## Bi4Ti3O12
Measured results
unit cell: a = 5.41 Å, b = 5.45 Å, c = 32.83 Å

## Ag7O8NO3 (Fm-3m)
Measured results
unit cell: a = 9.89 Å

## Cs2RbTbF7 (cubic, (NH4)3ZrF7 type)
Measured results
unit cell: a = 9.71 Å

## CePt3 (Fd-3m, C15)
Measured results
unit cell: a = 7.64 Å